Laboratory data

Fe (γ, chemical diffusion, solid solution range, for P, 1523 to 1623 K) was studied experimentally, and its activation energy of diffusion equals 69.8 kcal/mol.
As measured, Fe (alpha (bcc), self-diffusion, for Fe) is found to have an activation energy of diffusion of 67 kcal/mol.